Laboratory data

K2CrF6 (cubic) | lab-measured | unit cell a = 8.15 Å
ThC | lab-measured | unit cell a = 5.34 Å
LiAlSiO4 (hexagonal scalenohedral) | lab-measured | unit cell a = 13.54 Å, c = 9.01 Å
HgBa2CaCu2O6 (P4/mmm, Hg-1212) | lab-measured | unit cell c = 12.64 Å
Mn (γ (A6), metastable below 250 C) | lab-measured | unit cell a = 3.77 Å, c = 3.53 Å
MnEr2S4 (MnY2S4 type) | lab-measured | unit cell a = 12.52 Å, b = 12.63 Å, c = 3.75 Å
Ti2B5 (P63/mmc, D8h) | lab-measured | unit cell a = 2.99 Å, c = 14.01 Å
Al66Ti25Cr9 (Pm-3m, polycrystal, L1_2) | lab-measured | unit cell a = 3.96 Å
Sr(Co0.5Os0.5)O3 (tetragonal perovskite) | lab-measured | unit cell a = 7.86 Å, c = 7.92 Å
RhSn (P213, FeSi type (B20)) | lab-measured | unit cell a = 5.12 Å
HoBa2Cu3O7 (film, oxygen content 7-delta) | lab-measured | unit cell a = 3.82 Å, b = 3.89 Å, c = 11.68 Å
AuBr3 (monoclinic) | lab-measured | unit cell a = 6.83 Å, b = 20.41 Å, c = 8.11 Å